Values from experiment

Experiment gives C (graphite, for C-C, in the basal plane) a bond length of 1.415 Å.

Experiments find that BaCrO3 (R-3m, 27R, Cr(4)-O(4), for Cr-O) has a bond length of 1.979 Å.

Experiments find that Al2SiO5 (andalusite, mean of six, M1 site, for Al-O) has a bond length of 1.935 Å.

Experiment gives Sc (to 6 neighbours in same close-packed layer, for Sc-Sc, 298 K) a bond length of 3.309 Å.

Experiments find that K3B3O6 (R-3c, B-O(1), for B-O) has a bond length of 1.331 Å.

Experiments find that Cr(NH3)6CuCl5 (Fd-3c, axial bond of trigonal bipyramid, for Cu-Cl) has a bond length of 2.296 Å.

Experiment gives Na1.67Mg0.67Al10.33O17 (β″-alumina, Al(1)-O(2), octahedral site, for Al-O) a bond length of 1.889 Å.

Experiments find that CsI (bcc, for Cs-I) has a bond length of 3.95 Å.

Experiments find that CdI2 (P-3m1, CdI2 type, for Cd-I) has a bond length of 2.98 Å.

Experiment gives PbS (Fm-3m, halite, for Pb-S) a bond length of 2.96 Å.

Experiments find that Pd80Si20 (amorphous, for Si-Pd) has a bond length of 2.4 Å.

Experiment gives CuF2(H2O)2 (C2/m, for O-H, 298 K) a bond length of 0.98 Å.

Experiment gives GdCl3(H2O)6 (P2/c, monoclinic, O(3) site, for Gd-O) a bond length of 2.42 Å.

Experiment gives Pt2Br6(NH3)4 (Immm, Pt-Br(1), bridging site half-occupied, disordered, for Pt-Br) a bond length of 2.485 Å.

Experiment gives Na3BN2 (P21/c, mean over coordination shell, for B-N) a bond length of 1.34 Å.

Experiment gives Ni3S4 (Fd-3m, polydymite, tetrahedral site, for Ni-S) a bond length of 2.211 Å.

Experiments find that ZnTe (P63mc, wurtzite, for Zn-Te) has a bond length of 2.64 Å.

Experiments find that Zn(NO3)2(H2O)4 (P21/c, N(2)-O(4) in nitrate group, for N-O) has a bond length of 1.28 Å.

Experiment gives MnS2 (Pa-3, pyrite, for S-S) a bond length of 2.086 Å.

Experiment gives Cs2CoCl4 (Pnma, for Co-Cl) a bond length of 2.26 Å.

Experiment gives Gd2O2SO4 (C2/c, powder, monoclinic C2/c, shortest of several RE-O distances, for Gd-O) a bond length of 2.28 Å.

Experiment gives ZnSe (P63mc, wurtzite, average over the four bonds, for Zn-Se) a bond length of 2.453 Å.

Experiments find that ZnS (P63mc, wurtzite, for Zn-S) has a bond length of 2.34 Å.

Experiment gives K2ZrSi3O9 (P63/m, wadeite, for Zr-O) a bond length of 2.07 Å.